Laboratory data

When Ti (α, in the basal plane, 273 to 973 K) is measured, the linear thermal expansion coefficient is 11.03 10⁻⁶/K.
When VN (Fm-3m, B1) is measured, the linear thermal expansion coefficient is 8.1 10⁻⁶/K.
Researchers measured Al2O3 (sapphire) and found that its linear thermal expansion coefficient is 6.6 10⁻⁶/K.
When Al2O3 (ceramic, 99% Al2O3 ceramic, bulk density 3.90 g/cm3, 298 to 573 K) is measured, the linear thermal expansion coefficient is 6.8 10⁻⁶/K.